Values from experiment

H3OZr2(PO4)3 (NASICON, protonic conduction, ion-exchanged material, for H) by measurement -> activation energy of ionic conduction 0.56 eV
SiO2 (quartz, extrinsic, impurity ions (probably Na, K, Li), along c) by measurement -> activation energy of ionic conduction 0.88 eV